Reported measurements

composition	extinction coefficient (measured)
HfSi2 (film, at 619.9 nm, polycrystalline film)	2.17
ZnS (F-43m, at 12.78 nm, cubic)	0.0177
Cu (at 1000 nm)	6.8
As2Se3 (amorphous, film, at 632.8 nm, 250 nm film)	0.07655
Zn (at 589.3 nm)	4.661
Co (at 488 nm, in the basal plane)	3.3
SiO0.47N0.49 (film, at 248 nm)	0.603
Cu (film, at 650 nm, evaporated)	3.57